Values from experiment

[measured] UO2 (O/U 2.00, 1.1% porosity, 1070 K): thermal conductivity = 4.05 W/(m K)
[measured] NaAlSi2O6 (C2/c, jadeite): thermal conductivity = 6.661 W/(m K)